formula & method & unit cell \\
\hline
KFeSi3O8 (sanidine, monoclinic) & experiment & a = 8.689 Å, b = 13.12 Å, c = 7.319 Å \\
Ni75.88Al23.70B0.42 (Pm-3m, powder, L1_2, annealed, 298 K) & experiment & a = 3.575 Å \\
SrO (cubic) & experiment & a = 5.16 Å \\
LiF (Fm-3m, rock-salt (B1)) & experiment & a = 4.025 Å \\